Laboratory data

According to lab measurements, NpF5 (237Np, against NpAl2, for Np, 4.2 K) has an isomer shift of -38 mm/s.
According to lab measurements, Fe7Si8O22(OH)2 (grunerite, relative to metallic Fe; Fe2+ at M1 site, for Fe, 298 K) has an isomer shift of 1.16 mm/s.
According to lab measurements, SrFe12O19 (powder, hexagonal ferrite, against 57Fe in Rh; tetrahedral 4f1 site, for Fe, 298 K) has an isomer shift of 0.14 mm/s.
According to lab measurements, Ge0.70Te0.30 (amorphous, film, relative to 125Sb in Cu source, as-sputtered, for Te) has an isomer shift of 0.17 mm/s.
According to lab measurements, Cu (dilute Au impurity in host, extrapolated to zero Au content, relative to Au metal, for Au, 4.2 K) has an isomer shift of 4.4 mm/s.
According to lab measurements, NH4SnCl3 (relative to SnO2, liquid nitrogen temperature, for Sn) has an isomer shift of 3.71 mm/s.
In the laboratory, PrCo3FeB (2c site, relative to RhFe, for Fe, 298 K) shows an isomer shift of -0.194 mm/s.
In the laboratory, Rb2FeF4 (relative to Fe metal, for Fe, 298 K) shows an isomer shift of 1.34 mm/s.